| formula | standard entropy [J/(mol K)], measured |
|---|---|
| U3Sn2 (298 K) | 247 |
| W (Im-3m, bcc, 298 K) | 33 |
| CrO3 (orthorhombic) | 67 |
| BaCrO4 (298 K) | 152 |
| BeSO4 (298 K) | 78 |
| V3Si (298 K) | 101 |
| VBr3 (hexagonal) | 142 |
| Th (298 K) | 53 |
| BaAl2O4 (hexagonal, 298 K) | 148 |
| CoFe2O4 (298 K) | 135 |
| Al2S3 (298 K) | 117 |
| FeCO3 (siderite, 298 K) | 96 |